Measurements on MnSe (cubic, 298 K) yield a standard entropy of 90.8 J/(mol K).
Measurements on ZnCO3 (298 K) yield a standard entropy of 82.43 J/(mol K).
Measurements on SiO2 (α-quartz, 298 K) yield a standard entropy of 41.84 J/(mol K).
By experiment, one obtains for Hg2F2 a standard entropy of 160.7 J/(mol K).
Measurements on Mn (298 K) yield a standard entropy of 31.76 J/(mol K).
By experiment, one obtains for HgCl (298 K) a standard entropy of 98.3 J/(mol K).
Measurements on Mg (hcp, 298 K) yield a standard entropy of 32.7 J/(mol K).
Measurements on ICl (monoclinic) yield a standard entropy of 98 J/(mol K).
By experiment, one obtains for PbSiO3 (monoclinic) a standard entropy of 110 J/(mol K).
By experiment, one obtains for SeCl4 (polycrystal, derived from reaction entropy using gas entropies, 298.15 K) a standard entropy of 176 J/(mol K).
Measurements on CuSO4(H2O)5 (298 K) yield a standard entropy of 305.5 J/(mol K).
By experiment, one obtains for MgAl2O4 (Fd-3m, spinel, internally consistent dataset, optimised value, 298 K) a standard entropy of 84.535 J/(mol K).
By experiment, one obtains for GeSe (298.15 K) a standard entropy of 79.6 J/(mol K).
By experiment, one obtains for (NH4)2SO4 (298 K) a standard entropy of 220.3 J/(mol K).
By experiment, one obtains for CaB2O4 (orthorhombic, 298 K) a standard entropy of 105 J/(mol K).
Measurements on MgF2 (rutile, 298 K) yield a standard entropy of 57.2 J/(mol K).
Measurements on Cr (298 K) yield a standard entropy of 23.78 J/(mol K).
By experiment, one obtains for Al2(MoO4)3 a standard entropy of 286.6 J/(mol K).
Measurements on Cu2O (298 K) yield a standard entropy of 93.9 J/(mol K).
Measurements on BeCl2 (α, 298 K) yield a standard entropy of 82.7 J/(mol K).
By experiment, one obtains for TiB2 (P6/mmm, AlB2 type, 298 K) a standard entropy of 28.49 J/(mol K).
By experiment, one obtains for KHF2 (tetragonal) a standard entropy of 105 J/(mol K).
By experiment, one obtains for Sr2SiO4 (monoclinic) a standard entropy of 153 J/(mol K).
Measurements on Ba (Im-3m, bcc, 298 K) yield a standard entropy of 62.8 J/(mol K).
Measurements on CsBrO3 (298.15 K) yield a standard entropy of 163.6 J/(mol K).
Measurements on SnBr4 (298 K) yield a standard entropy of 264.4 J/(mol K).
Measurements on RbBr (298 K) yield a standard entropy of 109.96 J/(mol K).
Measurements on Cs (298 K) yield a standard entropy of 82.9 J/(mol K).
By experiment, one obtains for AgI (II, 298 K) a standard entropy of 114 J/(mol K).
Measurements on InI3 (monoclinic, 298 K) yield a standard entropy of 203.3 J/(mol K).
By experiment, one obtains for Zn2GeO4 (298.15 K) a standard entropy of 145.12 J/(mol K).
By experiment, one obtains for WOCl4 (I4, 298.15 K) a standard entropy of 172.8 J/(mol K).